{"formula": "Cu", "source": "lab-measured", "melting point [°C]": 1085}